compound, source, Curie temperature [K]
"Mn3GaC (polycrystal, cubic antiperovskite, PM to FM; becomes antiferromagnetic below 178 K)", measured, 242
Mn3SbN, measured, 360
"Fe16N2 (I4/mmm, film, α'')", measured, 813
Gd2Fe17, measured, 478
"CrTe2 (P-3m1, film, 1T, 4 to 35 monolayers on GaAs(111)B)", measured, 191
"MnCr2S3.5Se0.5 (Fd-3m, spinel)", measured, 68
"Tm3Fe5O12 (Ia-3d, garnet)", measured, 549
Ca2MnRuO6 (Pnma), measured, 230
Gd3C, measured, 500
MnNi0.8Cu0.2Si, measured, 585
"La0.6Sr0.4MnO3 (powder, rhombohedral, approximate, unmilled solid-state powder, 500 Oe)", measured, 370
"FeOOH (powder, feroxyhite (δ'), approximate, large crystallites, synthetic)", measured, 450
Co2MnSi, measured, 985
La0.67Ca0.33Mn0.9Cr0.1O3, measured, 232.5
Tb (ferromagnetic to helical transition), measured, 218
Ni2MnGa0.60Fe0.40, measured, 414
Fe0.5Co0.5Ti, measured, 55
Rh2CoSb, measured, 450
"Co (approximate, rounded)", measured, 1400
UCu2Ge2 (I4/mmm), measured, 105
Mn1.8Sn, measured, 256
Ge0.9Mn0.1Te, measured, 25
"LaBaCo2O6 (ordered perovskite, approximate)", measured, 179
Er (ferromagnetic to antiferromagnetic transition), measured, 19
"Gd4.9Ti0.1Si2Ge2 (Pnma, polycrystal, orthorhombic Gd5Si4 type, on cooling)", measured, 292
Sr2FeMoO6 (I4/m), measured, 450
"MnSi (P213, B20, paramagnetic to helimagnetic transition, zero field)", measured, 29.5
BaZnFe6O11 (Y-type hexaferrite), measured, 400
RbMnFe(CN)6 (LT phase), measured, 11.3
La0.65Ba0.3Ag0.05MnO3, measured, 300
"EuOs4Sb12 (Im-3, filled skutterudite)", measured, 9
Ce2.745S4 (broad specific heat maximum), measured, 2.9